compound, source, formation enthalpy [kcal/mol]
SiO2 (298 K), measured, -209.3
"MnSeO3 (amorphous, 298 K)", measured, -165.9
SiI4 (298 K), measured, -45.3
SiO2 (α-quartz), measured, -217.5
"Al2O3(H2O) (α, 298 K)", measured, -479
"NiS (precipitated solid, 291 K)", measured, -20.4
Dy(BrO3)3(H2O)9, measured, -856.1
SnS (298 K), measured, -25
Ti5Si3 (hexagonal), measured, -147
PrCl3(H2O)6 (298 K), measured, -687.8
KBr, measured, -95.6
Hg(NCS)2, measured, 48
Na2Al2Si4O12 (298 K), measured, -1442.4
KOH(H2O) (298.15 K), measured, -179
NiS, measured, -20.2
ZrF4(H2O)3, measured, -674.6